According to lab measurements, Na2SO4 (298.15 K) has a heat capacity of 131 J/(mol K). In the laboratory, InSb (298.15 K) shows a heat capacity of 50 J/(mol K). In the laboratory, Be3N2 (298 K) shows a heat capacity of 69 J/(mol K). In the laboratory, Er (hexagonal) shows a heat capacity of 28 J/(mol K). In the laboratory, MgO (periclase, 298 K) shows a heat capacity of 37 J/(mol K). According to lab measurements, La (298.15 K) has a heat capacity of 27 J/(mol K). According to lab measurements, Sm2O3 (cubic, 298 K) has a heat capacity of 116 J/(mol K). In the laboratory, MgCO3 (R-3c, magnesite, 298 K) shows a heat capacity of 71 J/(mol K). According to lab measurements, Eu (bcc) has a heat capacity of 27 J/(mol K). According to lab measurements, La (hexagonal, 293 K) has a heat capacity of 28 J/(mol K). In the laboratory, KAlSi3O8 (microcline, triclinic, 298 K) shows a heat capacity of 202 J/(mol K). According to lab measurements, MnP (298 K) has a heat capacity of 47 J/(mol K).